Experiments find that Kr (Fm-3m, fcc) has a melting point of -157.2 °C.
Experiment gives Nb3Al (Pm-3n, Cr3Si type, incongruent) a melting point of 2060 °C.
Experiment gives KCaCl3 a melting point of 740 °C.
Experiments find that TlCdCl3 (congruent) has a melting point of 430 °C.
Experiment gives B4H10 a melting point of -119.9 °C.
Experiments find that NiSi2 has a melting point of 980 °C.
Experiments find that Rb3UF7 has a melting point of 995 °C.
Experiment gives Y (rounded to nearest 10 C) a melting point of 1510 °C.
Experiments find that Fe0.478Al0.522 (Pm-3m, B2) has a melting point of 1270 °C.
Experiments find that CoGa3 (incongruent) has a melting point of 855 °C.
Experiment gives K3PO3F2 (incongruent) a melting point of 790 °C.
Experiment gives Sn(NO3)2(H2O)20 a melting point of -20 °C.
Experiment gives LiSn a melting point of 485 °C.
Experiment gives UAl2 (Fd-3m, MgCu2 type) a melting point of 1590 °C.
Experiments find that Ni2Si has a melting point of 1290 °C.
Experiment gives MnO (cubic) a melting point of 1839 °C.